Ti (polycrystal, 99.7% purity) | lab-measured | microindentation hardness 80 kgf/mm²
MnS (inclusion in steel, 298 K) | lab-measured | microindentation hardness 170 kgf/mm²
Zn (polycrystal, phase grains in two-phase Nb-Zn alloy, 20-50 g load, 298 K) | lab-measured | microindentation hardness 69 kgf/mm²
Cr23C6 (cubic) | lab-measured | microindentation hardness 1650 kgf/mm²
NbB (Cmcm, Bf, orthorhombic, 50 g load) | lab-measured | microindentation hardness 2200 kgf/mm²
NbC0.89 | lab-measured | microindentation hardness 1961 kgf/mm²
TmB2C2 | lab-measured | microindentation hardness 1550 kgf/mm²
Zr2Si (I4/mcm, C16, 50 g load) | lab-measured | microindentation hardness 1230 kgf/mm²
TaC | lab-measured | microindentation hardness 1790 kgf/mm²
Nb2N (6.6% N, load 50 g) | lab-measured | microindentation hardness 1720 kgf/mm²
ZrB2 (load 30 g) | lab-measured | microindentation hardness 2252 kgf/mm²
InSb ((111) face, 3e+16 carriers per cm³, n-type, 50 g load, mechanically polished) | lab-measured | microindentation hardness 233 kgf/mm²